Reported measurements

- ThNi2B2C (I4/mmm, LuNi2B2C type): superconducting temperature (measured) 8 K